NH4Al(SO4)2(H2O)12 (tschermigite) | experimental | melting point 93.5 °C
Zr0.5Hf0.5C | experimental | melting point 3540 °C
Nb3Ge (Pm-3n, beta-W type, incongruent, peritectic) | experimental | melting point 1970 °C
ScN | experimental | melting point 2650 °C
Ba(OH)2(H2O)8 (monoclinic) | experimental | melting point 77.9 °C
Au (Fm-3m) | experimental | melting point 1062 °C
NiCl2 | experimental | melting point 1003 °C
Sb (hexagonal) | experimental | melting point 631 °C
BaSc2O4 | experimental | melting point 2100 °C
Se (hexagonal A8) | experimental | melting point 217 °C
Al2O3 (sapphire, doped with 0.1 wt% Ti) | experimental | melting point 2050 °C
NaBr | experimental | melting point 754 °C